- BeF2 (amorphous, vitreous): Knoop hardness (experimental) 180 kgf/mm²